Nd (isothermal, 298 K) by measurement -> bulk modulus 32.6 GPa
Mg2SiO4 (wadsleyite (β), adiabatic, anhydrous, 298 K) by measurement -> bulk modulus 170 GPa
AgF (6-coordinated) by measurement -> bulk modulus 61 GPa
Mg1.75SiH0.5O4 (hydrous wadsleyite, isothermal, pressure derivative fixed at 4) by measurement -> bulk modulus 153 GPa
Pd0.775Cu0.06Si0.165 (amorphous, as-spun metallic glass ribbon) by measurement -> bulk modulus 167.8 GPa
Hf (Voigt-Reuss-Hill average from elastic constants) by measurement -> bulk modulus 108.5 GPa
Mg2Si2O6 (enstatite, adiabatic) by measurement -> bulk modulus 104 GPa
MgSiO3 (protoenstatite, adiabatic, 298 K) by measurement -> bulk modulus 112 GPa
RbI (Fm-3m, rocksalt, 293 K) by measurement -> bulk modulus 10.6 GPa
Zn (polycrystal, hcp, 293 K) by measurement -> bulk modulus 69.4 GPa
Mg2SiO4 (Imma, wadsleyite (β), aggregate average from single-crystal moduli) by measurement -> bulk modulus 174 GPa
CaMgSi2O6 (C2/c, diopside, isothermal) by measurement -> bulk modulus 109 GPa